Experimental results

compound, source, effective paramagnetic moment [μB]
"Tb2(SO4)3(H2O)8 (polycrystal, Curie-Weiss fit 83.5-288.7 K, for Tb)", measured, 9.75
Pr0.6Nd0.4Al2 (average over both rare-earth atoms), measured, 3.47